Values from experiment

composition, source, thermal conductivity [W/(m K)]
Ag (300 K), experimental, 407.1
"In (99.993%, 20 K)", experimental, 180
"Si3N4 (ceramic, textured, beta-seeded, parallel to tape-casting direction)", experimental, 155
Pd (200 K), experimental, 78
"SiC (6H, 300 K)", experimental, 390
Al2O3 (80 K), experimental, 1100
"Ag3.9Mo9Se11 (Cmcm, total, 300 K)", experimental, 0.8
"MgO (Fm-3m, rock-salt, approximate, 298 K)", experimental, 60
"C (diamond, approximate value, 310 K)", experimental, 2000
Cu (303.2 K), experimental, 393.8
"Te (hexagonal, along a, 500 K)", experimental, 1.5
"Al2O3 (ceramic, density 3.8 g/cm3, approximate, 1573 K)", experimental, 6
"Pr (hexagonal, 293 K)", experimental, 13
"Nd (smoothed by polynomial fit, 298 K)", experimental, 16.552
Mg (373 K), experimental, 167
"Al2O3 (R-3c, corundum (ruby), ruby, about 0.05% Cr; 60-deg orientation, 673 K)", experimental, 13